Bandgap
- LaOs₄Sb₁₂: 0 eV
- Rh₃La₇: 0 eV
- LaRhO₃: 1.6 eV
- La₅Ti₂CuS₅O₇: 1.9 eV